Experimental results

## TiNi3
Experimental results
melting point: 1378 °C

## MgF2 (tetragonal)
Experimental results
melting point: 1266 °C

## Ag
Experimental results
melting point: 960 °C

## H2O (ice I (hexagonal))
Experimental results
melting point: 0 °C

## K4PbCl6
Experimental results
melting point: 480 °C

## NiFe2O4 (with decomposition)
Experimental results
melting point: 1660 °C

## YCl3
Experimental results
melting point: 703 °C

## FeZn13 (ζ, monoclinic, incongruent)
Experimental results
melting point: 530 °C